Reported measurements

- GdF3: density (experimental) 7.05 g/cm³